Values from experiment

Experiments find that GaN (film, 2.1e+17 carriers per cm³, p-type, Mg-doped, annealed at 850 C, Hall, 298 K) has a hole mobility of 12 cm²/(V s).
Experiment gives Sb2Se3 (300 K) a hole mobility of 42 cm²/(V s).